Reported measurements

formula	heat of adsorption (lab-measured) [eV]
V ((100) face, average binding energy relative to free H atom, for H)	2.66
Ni ((111) face, binding energy relative to free O atom, for O)	5
Ti (zero coverage, for CO2)	7.1
W ((112) face, low coverage, for Cs)	3.58
Pt (van der Waals adsorption, for Ar, 77 to 193 K)	0.22
W ((100) face, single adatom binding energy, derived from desorption field relative to W adatom, for Pt)	5.1
Fe (film, initial value at low coverage, activated atomic chemisorption, for N2, 298 K)	1.7346
Ni ((111) face, metal-H bond energy, per H atom relative to free atom, for H)	2.7
W (zero coverage, for CO)	3.6
Mo (polycrystal, mean desorption energy from Arrhenius fit of surface lifetime, per adatom, for Li, 930 to 1330 K)	3.14
Pd ((100) face, for NO)	1.61
W ((111) face, initial adsorption energy, for K)	2.5